formula & method & unit cell \\
\hline
KAg5S3 (P-62c) & experiment & a = 13.2 Å, c = 7.9 Å \\
Ni2U (P63/mmc, MgZn2 type (C14)) & experiment & a = 4.97 Å, c = 8.25 Å \\
HgSe & experiment & a = 6.08 Å \\
U11Hg45 (F-43m, Sm11Cd45 type) & experiment & a = 21.72 Å \\
Ca5(PO4)3OH (P63/m, hexagonal) & experiment & a = 9.417 Å, c = 6.875 Å \\
TiPd (Pm-3m, cubic B2 (CsCl type), 973 K) & experiment & a = 3.18 Å \\
(CeO2)0.95(Sm2O3)0.05 (Fm-3m, fluorite) & experiment & a = 5.418 Å \\
Li2HfN2 (hexagonal) & experiment & a = 3.253 Å, c = 5.457 Å \\
Na20Mg8Ca12(H2O)235Al60Si132O384 (Fd-3m, faujasite) & experiment & a = 24.6 Å \\
NbN (P63/mmc, hexagonal) & experiment & a = 2.96 Å, c = 11.27 Å \\
HoMo6Se8 (R-3, rhombohedral, hexagonal axes) & experiment & a = 9.42 Å, c = 11.75 Å \\
MnAl3 (orthorhombic) & experiment & c = 12.46 Å \\
Mn0.2Mg0.8Fe2O4 (ceramic) & experiment & a = 8.375 Å \\
Cd0.74Zn1.76Fe(P2O7)2 (296 K) & experiment & a = 8.476 Å, b = 9.758 Å, c = 24.056 Å \\
AuSn (P63/mmc, NiAs type (B8)) & experiment & a = 4.35 Å, c = 5.55 Å \\
CaSn (Bc (Strukturbericht)) & experiment & a = 4.349 Å, b = 4.821 Å, c = 11.52 Å \\